Experimental results

## ZrB2
Experimental results
formation enthalpy: -308.78 kJ/mol

## BeI2 (298 K)
Experimental results
formation enthalpy: -189 kJ/mol

## YI3
Experimental results
formation enthalpy: -573.2 kJ/mol

## NaCl (298 K)
Experimental results
formation enthalpy: -412.6 kJ/mol

## LiHSeO3 (298.15 K)
Experimental results
formation enthalpy: -817.85 kJ/mol

## CdBr2 (hexagonal, 298 K)
Experimental results
formation enthalpy: -315.3 kJ/mol

## V2O5 (298 K)
Experimental results
formation enthalpy: -1550.2 kJ/mol

## NiWO4 (monoclinic, 298 K)
Experimental results
formation enthalpy: -1128.8 kJ/mol

## Na2Se (Fm-3m, CaF2 structure (C1), 298 K)
Experimental results
formation enthalpy: -342 kJ/mol

## Fe2O3 (298 K)
Experimental results
formation enthalpy: -806 kJ/mol

## CaBr2 (Pnnm, CaCl2 type)
Experimental results
formation enthalpy: -683 kJ/mol

## CuCl2 (298 K)
Experimental results
formation enthalpy: -205.85 kJ/mol